LiCo6Ge6 (P6/mmm) | measured | unit cell a = 5.048 Å, c = 7.729 Å
NH4V(HPO4)2 (α) | measured | unit cell a = 7.173 Å, b = 8.841 Å, c = 9.458 Å
PuH2 (cubic, 300 K) | measured | unit cell a = 5.36 Å
MgB2 (polycrystal, undoped Fe-sheathed tape, minor MgO) | measured | unit cell a = 3.084 Å, c = 3.526 Å
TiNiSn (F-43m, powder, AgAsMg type) | measured | unit cell a = 5.941 Å
NpSi2 (I41/amd, α-ThSi2 type) | measured | unit cell a = 3.968 Å, c = 13.697 Å
In2S3 (Fd-3m, spinel) | measured | unit cell a = 10.728 Å
UNi2Al3 | measured | unit cell a = 5.204 Å, c = 4.018 Å
Sm6Cu8Ge8 (Gd6Cu8Ge8 type) | measured | unit cell a = 14.12 Å, b = 6.68 Å, c = 4.26 Å
FeAl2 (triclinic) | measured | unit cell a = 4.88 Å, b = 6.46 Å, c = 8.8 Å
Ag (fcc) | measured | unit cell a = 4.09 Å
Al2Si2O5(OH)4 (kaolinite) | measured | unit cell a = 5.15 Å, b = 8.95 Å, c = 7.4 Å